Q: What density has been measured for AsS (specific gravity relative to water)?
A: 3.544 g/cm³.

Task: give the experimental result for TlPF6 (cubic).
Answer: density 4.6 g/cm³

Task: give the experimental result for Be3Al2Si6O18 (beryl (emerald), from specific gravity, gemstone).
Answer: density 2.67 g/cm³

Task: give the experimental result for Mn2SiO4 (tephroite (olivine), mineral, specific gravity).
Answer: density 4.1 g/cm³

Task: give the experimental result for MnFe2O4 (Fd-3m, jacobsite).
Answer: density 4.7 g/cm³

Task: give the experimental result for CaTiO3 (perovskite, orthorhombic).
Answer: density 4.0439 g/cm³

Task: give the experimental result for PbFe2(AsO4)2(OH)2 (carminite, natural mineral, Western Australia).
Answer: density 5.22 g/cm³

Q: What density has been measured for PbB4O7?
A: 5.85 g/cm³.

Q: What density has been measured for S (β, monoclinic)?
A: 1.957 g/cm³.

Task: give the experimental result for SiO2 (α-quartz).
Answer: density 2.67 g/cm³

Q: What density has been measured for Mg1.2Fe0.8SiO4 (Pnma, olivine, printed as specific gravity)?
A: 3.6 g/cm³.

Task: give the experimental result for LiI (cubic).
Answer: density 4.076 g/cm³